Reported measurements

When BeSO4 (α, 298 K) is measured, the formation enthalpy is -288 kcal/mol.